Reported measurements

composition, source, defect level below the conduction band [eV]
"Si (acceptor, (0/-), activation enthalpy, for NiH2 complex)", lab-measured, 0.6
"SiC (donor, approximate value, for N)", lab-measured, 0.07
"GaAs (double donor, first ionisation level, As on Ga site, for As antisite)", lab-measured, 0.75
"Si (acceptor, for divacancy)", lab-measured, 0.43
"Ge (donor, rounded value, for Sb)", lab-measured, 0.01
Si (for Ag-Ag pair), lab-measured, 0.28
"Si (donor, 0/+, interstitial, for V)", lab-measured, 0.45
"GaP (donor, approximate, for Se)", lab-measured, 0.1
"Si (quenched, float zone, for Au)", lab-measured, 0.53
"Si (acceptor (-/0), interstitial, for Mn)", lab-measured, 0.11
"CdTe (double donor, Te_Cd2+, Te on Cd site, for Te antisite)", lab-measured, 0.2
"GaAs (donor, for As vacancy-Zn acceptor complex)", lab-measured, 0.143
"C (diamond, deep donor, substitutional, thermal ionization energy, for N)", lab-measured, 1.7
"Ge (substitutional, acceptor, 2-/3- transition, for Au)", lab-measured, 0.056
"SiC (P63mc, 4H, Z1/2 level (IN3 peak), tentative assignment to C vacancy, Al-implanted and annealed at 1700 C, for C vacancy)", lab-measured, 0.6
"SiC (6H, donor, for Ti(Si)-N(C) complex)", lab-measured, 0.6